Experimental results

| formula | unit cell, lab-measured |
|---|---|
| La2Co7 (R-3m, powder, Gd2Co7 type) | a = 5.101 Å, c = 36.69 Å |
| Te(OH)6 (monoclinic) | b = 9.3 Å |
| Yb2GeO5 (monoclinic, unique axis c setting) | a = 14.78 Å, b = 10.44 Å, c = 6.78 Å |
| K3Ti2Cl9 | a = 7.06 Å, c = 17.8 Å |
| Pb(Fe2Cu)(SO4)2(OH)6 (beaverite-(Cu)) | a = 7.293 Å, c = 17.242 Å |
| Au2MnZn (B2, B2 disordered, doubled L2_1-type cell) | a = 6.36 Å |
| CuTb3SiS7 (hexagonal) | a = 9.89 Å |
| LiGaTiO4 (Fd-3m, spinel) | a = 8.28 Å |
| Bi2Sr2CaCu2O8 (film, strongly oxygen-reduced, annealed at 0.001 hPa O2, 500 C) | c = 30.87 Å |
| TiSi (FeB type) | a = 6.544 Å, b = 3.638 Å, c = 4.997 Å |
| Gd3Si5 | a = 3.88 Å |
| Mg2PdO4 (Fd-3m, inverse spinel, impure sample) | a = 8.501 Å |